Values from experiment

Experiments find that W (Im-3m, bcc, 298.15 K) has a standard entropy of 32.64 J/(mol K).
Experiments find that CdS (P63mc, greenockite, 298.15 K) has a standard entropy of 72.2 J/(mol K).
Experiment gives TlOH (298 K) a standard entropy of 88 J/(mol K).
Experiments find that B2S3 has a standard entropy of 106 J/(mol K).
Experiment gives CoSi (298 K) a standard entropy of 42.7 J/(mol K).
Experiments find that CaAl4O7 (grossite, 298 K) has a standard entropy of 177.82 J/(mol K).
Experiment gives KO2 (298 K) a standard entropy of 122.5 J/(mol K).
Experiments find that B2S3 (298 K) has a standard entropy of 100 J/(mol K).
Experiments find that Tl3PO4 (298 K) has a standard entropy of 270.5 J/(mol K).
Experiment gives BeSO4(H2O) (298 K) a standard entropy of 110.4 J/(mol K).
Experiment gives TlCl (cubic, 298 K) a standard entropy of 111.5 J/(mol K).
Experiments find that LiCl(H2O) (tetragonal, 298 K) has a standard entropy of 103.7 J/(mol K).
Experiment gives HfN (298 K) a standard entropy of 45 J/(mol K).
Experiment gives EuO (298 K) a standard entropy of 83.6 J/(mol K).
Experiment gives Mn3Si (cubic, 298 K) a standard entropy of 103.8 J/(mol K).
Experiments find that MgCl2(H2O)6 (298 K) has a standard entropy of 365.9 J/(mol K).